Values from experiment

Experiment gives Nb0.26U0.74 (Im-3m, bcc, W type) a superconducting temperature of 1.85 K.
Experiments find that Ti10Zr40Nb50 (with 0.1 wt% O, solution treated 3 h at 1100 C) has a superconducting temperature of 9.3 K.
Experiments find that Ir4Lu5Si10 (tP38 (Co4Sc5Si10 type)) has a superconducting temperature of 3.9 K.
Experiment gives Nb0.198Ta0.189Ti0.208Zr0.187Hf0.218 (bcc) a superconducting temperature of 7.1 K.
Experiments find that Nb3Ge (amorphous, film, sputtered or co-evaporated metallic glass) has a superconducting temperature of 3.6 K.
Experiment gives Nb3Ge (crystalline, approximate) a superconducting temperature of 23 K.
Experiments find that Bi2Sr2CaCu2O8 (film, approximate, epitaxial film grown by MBE) has a superconducting temperature of 81 K.
Experiments find that V3Al (Pm-3n, A15) has a superconducting temperature of 14 K.
Experiments find that Ru (hcp) has a superconducting temperature of 0.493 K.
Experiment gives Hg0.7Cr0.3Sr2CuO4 a superconducting temperature of 68 K.
Experiments find that In0.95Pb0.05 (alloy) has a superconducting temperature of 3.7 K.
Experiment gives YBa2Cu3O6.9 (powder, onset, oxygen content estimated, minor secondary phases) a superconducting temperature of 91.79 K.
Experiment gives NbOs (P42/mnm, CrFe type (tetragonal)) a superconducting temperature of 1.4 K.
Experiment gives Zr0.80Rh0.20 (amorphous, as-prepared, not annealed) a superconducting temperature of 3.72 K.
Experiments find that RbCa2Fe4As4F2 (I4/mmm, 12442 type, maximum Tc) has a superconducting temperature of 30 K.
Experiment gives Tl0.5Pb0.5Sr2CaCu2O7 (polycrystal, oxygen content 7-δ) a superconducting temperature of 74 K.
Experiments find that La0.8Sm0.2O0.5F0.5BiS2 (polycrystal, onset, zero-field cooled, 10 Oe, ambient pressure) has a superconducting temperature of 2.8 K.
Experiment gives In0.992Pb0.008 (mean free path 333 nm) a superconducting temperature of 3.406 K.
Experiments find that NaFeAs (filamentary superconductivity only, not bulk) has a superconducting temperature of 23 K.
Experiments find that Tl0.90Bi0.10 has a superconducting temperature of 2.3 K.
Experiments find that TlBa2Ca2Cu3O9 (film, zero resistance, on SrTiO3 (100)) has a superconducting temperature of 106 K.
Experiment gives Sn0.02V0.98 (Im-3m, A2) a superconducting temperature of 2.87 K.
Experiment gives Rh0.12Ti0.88 (cubic) a superconducting temperature of 4 K.
Experiments find that Hg0.8Tl0.2Ba2Ca2Cu3O8 (nominal composition, oxygen content 8+delta) has a superconducting temperature of 138 K.